Reported measurements

- Si3N4 (ceramic, sintered, typical value, 298 K): thermal conductivity (lab-measured) 33 W/(m K)
- Rb (200 K): thermal conductivity (lab-measured) 59 W/(m K)